Laboratory data

Measurements on Ge (for Li) yield an activation energy of diffusion of 0.5117 eV. By experiment, one obtains for Si (interstitial diffuser, for O, 1573 K) an activation energy of diffusion of 2.44 eV. Measurements on NaCl (intrinsic region, for Na) yield an activation energy of diffusion of 1.9 eV. By experiment, one obtains for Si (substitutional diffusion, intrinsic, for Sb) an activation energy of diffusion of 3.65 eV. By experiment, one obtains for Si (interstitial neutral Fe, intrinsic Si, for Fe, 303 to 673 K) an activation energy of diffusion of 0.84 eV. By experiment, one obtains for NaCl (single-exponential fit, for Cl) an activation energy of diffusion of 2.12 eV. By experiment, one obtains for GaAs (fast component, anomalous diffusion, for Ag, 773 to 1433 K) an activation energy of diffusion of 0.8 eV. Measurements on TiAl (γ, for Ti) yield an activation energy of diffusion of 2.59 eV. By experiment, one obtains for Si (for B) an activation energy of diffusion of 3.81 eV. By experiment, one obtains for Ti (Im-3m, β (bcc), low-temperature part of strongly curved Arrhenius plot, for Ti, 1273 K) an activation energy of diffusion of 1.43 eV. By experiment, one obtains for V2O5 (film, chemical diffusion coefficient, from re-equilibration kinetics, for O, 423 to 673 K) an activation energy of diffusion of 0.224 eV. Measurements on Ni (fcc, dilute limit, for T) yield an activation energy of diffusion of 0.4 eV. By experiment, one obtains for W (Im-3m, bcc, self-diffusion, for W) an activation energy of diffusion of 5.45 eV. Measurements on Ni2Si (lattice diffusion, melt-cast samples, for Ni) yield an activation energy of diffusion of 2.48 eV. Measurements on Ti (polycrystal, hcp, dilute limit, for H) yield an activation energy of diffusion of 0.54 eV. By experiment, one obtains for Ta (α, for H, 233 to 523 K) an activation energy of diffusion of 0.15 eV.